Measured properties

NaLiAl7.67B3Si6O27(OH)4 (R3m, elbaite (tourmaline), 298 K) by measurement -> unit cell a = 15.842 Å
Cs2ZnGe3Se8 (orthorhombic) by measurement -> unit cell a = 7.576 Å, b = 12.619 Å, c = 17.654 Å
LiCoPO4 (olivine) by measurement -> unit cell a = 10.206 Å, c = 4.701 Å
Ho3Ga5O12 (garnet, 298 K) by measurement -> unit cell a = 12.293 Å
BeF2 (hexagonal) by measurement -> unit cell a = 4.76 Å, c = 5.18 Å
Ca3Ga2P4 (monoclinic, 200 K) by measurement -> unit cell a = 12.623 Å, b = 9.87 Å, c = 6.444 Å
(Sn0.77Bi0.23Se)1.150VSe2 (film, misfit layer, VSe2 sublattice) by measurement -> unit cell a = 3.456 Å
Na5Er9F32 (orthorhombic) by measurement -> unit cell a = 5.514 Å, b = 38.99 Å, c = 7.798 Å
Co(Fe(CN)6)0.67(H2O)4 (powder, face-centered cubic Prussian blue type) by measurement -> unit cell a = 10.32 Å
RuGa2 (TiSi2 type, 298 K) by measurement -> unit cell a = 4.749 Å, b = 8.184 Å, c = 8.696 Å
PdTi (B19) by measurement -> unit cell a = 4.562 Å, b = 2.81 Å, c = 4.89 Å
NiSb (P63/mmc, NiAs type (B8_1)) by measurement -> unit cell c = 5.16 Å
Cr2Si2Te6 (hexagonal) by measurement -> unit cell a = 6.758 Å
Mg0.9Al0.2Si0.9O3 (perovskite) by measurement -> unit cell c = 6.938 Å
Ta32O9 (cubic) by measurement -> unit cell a = 13.4 Å
I (iodine structure) by measurement -> unit cell a = 7.27 Å, b = 4.79 Å, c = 9.79 Å
Ni3Sn4 (powder, 14 nm crystallites in ball-milled composite with oxide-coated Si) by measurement -> unit cell a = 12.248 Å, b = 4.046 Å, c = 5.201 Å
CuCl (β, hexagonal, high-temperature phase, above 407 C) by measurement -> unit cell a = 3.91 Å, c = 6.42 Å
Ca2.85Mg0.06Fe0.03Al0.05Si0.92S0.04O5 (powder, M1 monoclinic, supercell, Z = 18) by measurement -> unit cell a = 27.874 Å, b = 7.059 Å, c = 12.258 Å
Ce2S3 (I-43d, Th3P4 type, approximate measurement) by measurement -> unit cell a = 8.59 Å
SnBi4Te7 (hexagonal, tetradymite-like layered) by measurement -> unit cell a = 4.393 Å, c = 23.982 Å
SrFe9Al3O19 (powder, M-type hexaferrite) by measurement -> unit cell a = 5.801 Å, c = 22.94 Å
RbMgCl3 (P63/mmc, 6H) by measurement -> unit cell a = 7.095 Å, c = 17.578 Å
ZnO (film, sputtered on quartz, annealed at 400 C in N2 and 500 C in O2) by measurement -> unit cell c = 5.21 Å
Sc7Mn5.3Ge8.7 (Sc7Cr4.8Si9.2 type) by measurement -> unit cell a = 9.951 Å, c = 14.168 Å
CuPtBiS3 (lisiguangite, natural, about 14% Pd on Pt site) by measurement -> unit cell a = 7.715 Å, b = 12.838 Å, c = 4.925 Å
MnZrF6 (powder, hexagonal, LiSbF6 type) by measurement -> unit cell a = 5.77 Å, c = 14.14 Å
PuC0.74 (Fm-3m, B1) by measurement -> unit cell a = 4.953 Å
KGa(PO3)4 (monoclinic) by measurement -> unit cell a = 5.138 Å, b = 12.29 Å, c = 16.802 Å
PbSe (300 K) by measurement -> unit cell a = 6.147 Å
CdIn2Se4 (tetragonal pseudocubic, cell with c = 1163 pm) by measurement -> unit cell a = 5.815 Å
Ba8Ag2.3Ge41.9 (clathrate type I, 298 K) by measurement -> unit cell a = 10.748 Å